Xe (solid, 0 K) by measurement -> cohesive energy 0.16 eV per atom
Rh (heat of sublimation) by measurement -> cohesive energy 5.76 eV per atom
Fe (tabulated as surface binding energy, taken equal to cohesive energy) by measurement -> cohesive energy 4.28 eV per atom
Al (0 K) by measurement -> cohesive energy 3.39 eV per atom
B by measurement -> cohesive energy 6.11 eV per atom
ZnO (hexagonal, 0 K) by measurement -> cohesive energy 3.7563 eV per atom
Pd (heat of sublimation) by measurement -> cohesive energy 3.9 eV per atom
Ra (Im-3m, bcc) by measurement -> cohesive energy 1.66 eV per atom